composition	heat of fusion (lab-measured) [kJ/mol]
AgNO3 (hexagonal)	11.55
CuO (monoclinic)	55.65
HCl (solid)	1.9924
Tl	4.15
GaI3	22
WCl5	17.57
VO2 (tetragonal)	56.92
NaCl (enthalpy term of linear free energy of melting)	28.16